Experimental results

- SiO2 (in the basal plane, 323 K): thermal conductivity (experimental) 6.19 W/(m K)
- ZrO2 (ceramic): thermal conductivity (experimental) 1.98 W/(m K)
- VSi2 (293 K): thermal conductivity (experimental) 16 W/(m K)
- BeO (ceramic, typical technical grade): thermal conductivity (experimental) 210 W/(m K)
- Cu (498 K): thermal conductivity (experimental) 398 W/(m K)
- Cr (total, at twice the Debye temperature): thermal conductivity (experimental) 66 W/(m K)
- SiO2 (quartz, in the basal plane, 600 K): thermal conductivity (experimental) 3.4 W/(m K)
- Mg (at 0 or 20 C, 293 K): thermal conductivity (experimental) 172 W/(m K)
- V (bcc): thermal conductivity (experimental) 30.7 W/(m K)
- Al13Co4 (orthorhombic, total, along b, 300 K): thermal conductivity (experimental) 6.1 W/(m K)
- SrRuO3 (perovskite, 1200 K): thermal conductivity (experimental) 5.3 W/(m K)
- PuO2 (ceramic, sintered, zero porosity, 1100 K): thermal conductivity (experimental) 3.1 W/(m K)
- SiO2 (quartz, along c, 300 K): thermal conductivity (experimental) 10.8 W/(m K)
- Si (373 K): thermal conductivity (experimental) 90 W/(m K)
- TaN (1273 K): thermal conductivity (experimental) 12.1 W/(m K)
- SiC (6H, semi-insulating, along c, 300 K): thermal conductivity (experimental) 320 W/(m K)
- Sn (typical value, moderate temperatures): thermal conductivity (experimental) 64 W/(m K)
- (LaS)1.14NbS2 (polycrystal, lattice part, in-plane direction of sintered sample, in the basal plane, 950 K): thermal conductivity (experimental) 1.86 W/(m K)
- Al2O3 (R-3c, corundum, 1273 K): thermal conductivity (experimental) 10 W/(m K)
- Yb (β, 298 K): thermal conductivity (experimental) 37 W/(m K)
- Pb (298 K): thermal conductivity (experimental) 32.9 W/(m K)
- In2O3 (Ia-3, cubic bixbyite, 298 K): thermal conductivity (experimental) 13.09 W/(m K)
- Cu (typical value): thermal conductivity (experimental) 393 W/(m K)
- Sm2Zr2O7 (Fd-3m, ceramic, pyrochlore, 973 K): thermal conductivity (experimental) 1.5 W/(m K)
- CaO (ceramic, corrected to zero porosity, 1273 K): thermal conductivity (experimental) 7.786 W/(m K)
- Fe (298 K): thermal conductivity (experimental) 80.5 W/(m K)
- GaP (473 K): thermal conductivity (experimental) 46.5 W/(m K)
- Ge (Fd-3m, diamond): thermal conductivity (experimental) 58.61 W/(m K)
- MgO (ceramic, corrected to zero porosity, 373 K): thermal conductivity (experimental) 36.05 W/(m K)
- Al2O3 (R-3c, ceramic, α (corundum), high-density, 99.99 wt% purity, 298 K): thermal conductivity (experimental) 38.9 W/(m K)
- W (1300 K): thermal conductivity (experimental) 105 W/(m K)
- ZnO (ceramic, corrected to zero porosity, 1073 K): thermal conductivity (experimental) 5.463 W/(m K)